- Al4.48Si1.52O9.76 (mullite, along b, 573 to 1173 K): linear thermal expansion coefficient (experimental) 7 10⁻⁶/K
- LiAlSiO4 (β-eucryptite, listed at 800 °C, unclear if mean from room temperature, along c): linear thermal expansion coefficient (experimental) -17.6 10⁻⁶/K
- Fe3C (polycrystal, cementite, average, paramagnetic state above Curie temperature): linear thermal expansion coefficient (experimental) 16.2 10⁻⁶/K
- Al2O3 (ceramic, ceramic of density 3.61-3.67 g/cm3, 293 to 773 K): linear thermal expansion coefficient (experimental) 7.3 10⁻⁶/K
- ZnO (hexagonal, along c): linear thermal expansion coefficient (experimental) 2.9 10⁻⁶/K
- Lu2O3 (approximate, one value for several rare-earth oxides, 298 to 933 K): linear thermal expansion coefficient (experimental) 8.1 10⁻⁶/K
- Mo (polycrystal, unannealed wire, mean coefficient up to this temperature, 773 K): linear thermal expansion coefficient (experimental) 5.1 10⁻⁶/K
- K (bcc, 273 to 323 K): linear thermal expansion coefficient (experimental) 83.3 10⁻⁶/K
- Si3N4 (773 K): linear thermal expansion coefficient (experimental) 2.1 10⁻⁶/K
- MgO (573 K): linear thermal expansion coefficient (experimental) 13.5 10⁻⁶/K
- TaC (293 to 1273 K): linear thermal expansion coefficient (experimental) 6.6 10⁻⁶/K
- Si3N4 (ceramic, commercial substrate, likely contains sintering aids, 313 to 1073 K): linear thermal expansion coefficient (experimental) 3.1 10⁻⁶/K
- Ni: linear thermal expansion coefficient (experimental) 12.72 10⁻⁶/K
- CuCo2O4 (spinel): linear thermal expansion coefficient (experimental) 11.49 10⁻⁶/K
- Mg2Al4Si5O18 (cordierite, mean over directions, crystallized from glass, 295 to 1073 K): linear thermal expansion coefficient (experimental) 1.17 10⁻⁶/K
- Al2O3 (R-3c, α, corundum (ruby), ruby, about 0.05% Cr2O3, along c, 293 to 323 K): linear thermal expansion coefficient (experimental) 6.7 10⁻⁶/K
- Ti (298 K): linear thermal expansion coefficient (experimental) 8.5 10⁻⁶/K
- Pt (moderate temperatures, up to 400 F): linear thermal expansion coefficient (experimental) 9 10⁻⁶/K
- SiC (ceramic, commercial grade SC-201, 313 to 1073 K): linear thermal expansion coefficient (experimental) 4.2 10⁻⁶/K
- Pu (α, simple monoclinic, 298 to 395 K): linear thermal expansion coefficient (experimental) 59 10⁻⁶/K
- Se (273 K): linear thermal expansion coefficient (experimental) 43.9 10⁻⁶/K
- NaCl (1073 K): linear thermal expansion coefficient (experimental) 76.1 10⁻⁶/K
- TiC (Fm-3m, rocksalt): linear thermal expansion coefficient (experimental) 8 10⁻⁶/K
- LaGe2 (above polymorphic transformation, 603 to 1273 K): linear thermal expansion coefficient (experimental) 8.9 10⁻⁶/K
- Pu (β, perpendicular to [10-1] and b, along perpendicular to [10-1], 366 to 463 K): linear thermal expansion coefficient (experimental) 18 10⁻⁶/K
- MgO (Fm-3m, rock salt, 273 K): linear thermal expansion coefficient (experimental) 10.8 10⁻⁶/K
- NaI (Fm-3m, NaCl structure, 300 K): linear thermal expansion coefficient (experimental) 45 10⁻⁶/K
- Be (773 K): linear thermal expansion coefficient (experimental) 18 10⁻⁶/K
- Mn (α, 100 K): linear thermal expansion coefficient (experimental) 11.9 10⁻⁶/K
- WO3 (293 K): linear thermal expansion coefficient (experimental) 16.4 10⁻⁶/K
- Fe3O4 (Fd-3m, inverse spinel, 298 K): linear thermal expansion coefficient (experimental) 10.41 10⁻⁶/K
- Al2O3 (ceramic, 99.5% alumina, commercial grade, 73 to 298 K): linear thermal expansion coefficient (experimental) 3.4 10⁻⁶/K